Values from experiment

Measurements on MgSe (cubic) yield a density of 4.21 g/cm³.
Measurements on TiO (298 K) yield a density of 4.958 g/cm³.